Laboratory data

composition, source, melting point [°C]
Zn8Au5, measured, 644